Reported measurements

| formula | band gap [eV], experimental |
|---|---|
| GaAs (film, 6.4e+18 carriers per cm³, p-type, heavily C-doped, narrowed gap with band tailing, photoluminescence low-energy edge, 298 K) | 1.34 |
| PbTe (approximate) | 0.29 |
| InAs0.32P0.68 (film) | 0.96 |
| Fe2O3 (hematite (α)) | 2.1 |
| C (Fd-3m, diamond, approximate) | 5.6 |
| ZnO (host of activated phosphor) | 3.25 |
| Al2O3 (gate oxide on Si, before annealing) | 7.0 |
| C (Fd-3m, diamond, indirect, approximate) | 5.45 |